Experimental results

compound	transverse speed of sound (experimental) [m/s]
Bi2Sr2CaCu2O8 (ceramic, Bi2212, highly textured, along c, 290 K)	1750
ZnO (hexagonal, class 6mm, piezoelectrically stiffened shear mode v4D)	2945
SiO2 (quartz, slow shear mode C, FC cut (phi 15°, theta 34.6°), along normal to FC cut)	3470
Al2O3 (ceramic, spark plasma sintered, about 99% dense)	6229
BaTiO3 (ceramic, poled, thickness shear mode, constant field, typical value)	2725
Ge (faster shear mode, along [110])	3500
Mg (293 K)	3163
NaCN (Fm-3m, cubic, NaCl type (NaCN I), along [100], 473 K)	1073
PbTe (Fm-3m, rock-salt)	1610
BeO (ceramic, 99.5% pure, density 2.86 g/cm3)	7059
Sm0.75Y0.25S (Fm-3m, polycrystal, NaCl type)	2809
Mn (I-43m, A12)	3280
Bi2Sr2CaCu2O8 (ceramic, Bi2212, highly textured, shear polarized along c, in the basal plane, 290 K)	1740
Co (P63/mmc, polycrystal, hcp)	3037
TiO2 (P42/mnm, rutile, polarised [001], from elastic constants and density, along [110])	5424
LiNbO3 (slow shear mode, along a, 298 K)	3947
Ba (Im-3m, W type (bcc))	1160
Al2O3 (ceramic, 99.9% pure)	6110
Ni (polycrystal, unmagnetized)	2990
LiGaO2 (mm2, piezoelectrically stiffened, thickness-shear mode, along b)	3690
SiO2 (amorphous, fused quartz, 293 K)	3765
Ca (Fm-3m, fcc (A1), 348 K)	2210
Zn4Si2O7(OH)2(H2O) (hemimorphite, single observed shear mode, near b-c plane; along = direction cosines, along [0.005,-0.508,0.862], 298 K)	3193
Gd (P63/mmc, hcp)	1680
LaB6 (polarization [1-10], along [001], 300 K)	4362
Ta (Im-3m, bcc (A2))	2030
PbIn0.135Mg0.1333Nb0.4017Ti0.33O3 (poled along [001]C, polarised parallel to poling, gives c44D, along [100])	2962
ZrMo2 (Fd-3m, polycrystal, C15 Laves, 0.7% porosity, sample contains 5% Mo)	2762
LiNbO3 (R3c, congruent composition, polarised along Y, along a)	4059.3